Measured properties

Experiment gives Co(NH3)6I2 (J1_1 (K2PtCl6 type)) a unit cell of a = 10.93 Å.

Experiments find that Li2C2 (orthorhombic) has a unit cell of a = 3.655 Å, b = 5.44 Å, c = 4.833 Å.

Experiments find that Ca2SiO4 (P63mc, α) has a unit cell of a = 5.419 Å, c = 7.023 Å.

Experiment gives BaPbO3 (perovskite) a unit cell of a = 4.273 Å.

Experiment gives Cu3In2(PO4)4 (monoclinic) a unit cell of a = 8.907 Å, b = 8.827 Å, c = 7.881 Å.

Experiment gives GdFe0.75Al1.25 (Fd-3m, MgCu2 type (C15)) a unit cell of a = 7.753 Å.

Experiment gives F (monoclinic) a unit cell of a = 5.5 Å, b = 3.28 Å, c = 10.01 Å.

Experiment gives LaGaO3 (orthorhombic) a unit cell of a = 5.49 Å, b = 5.53 Å, c = 7.78 Å.

Experiment gives Gd (α, 298 K) a unit cell of a = 3.636 Å, c = 5.782 Å.

Experiment gives Li4RhH5 (orthorhombic) a unit cell of a = 3.88 Å, b = 9.02 Å, c = 8.895 Å.

Experiments find that Rb2MnF6 (powder, cubic, form listed for 70-100 C) has a unit cell of a = 8.4 Å.

Experiments find that VH2P3O10 (P21/n setting) has a unit cell of a = 7.378 Å, b = 8.786 Å, c = 11.702 Å.